Measured properties

Measurements on Au (ideally pure, 295 K) yield a resistivity of 2.2 μΩ cm. By experiment, one obtains for C12SbF5 (conductivity, in the basal plane, 298 K) a resistivity of 4.76 μΩ cm. By experiment, one obtains for Cu (commercial purity, typical value, 298 K) a resistivity of 1.7 μΩ cm. By experiment, one obtains for K (173.15 K) a resistivity of 3.72 μΩ cm. By experiment, one obtains for Al (annealed, 293 K) a resistivity of 2.75 μΩ cm. By experiment, one obtains for Al (fcc, 373 K) a resistivity of 3.86 μΩ cm. Measurements on Al (rolled high-purity metal) yield a resistivity of 2.747 μΩ cm. By experiment, one obtains for Ag (commercial purity, 293 K) a resistivity of 1.62 μΩ cm.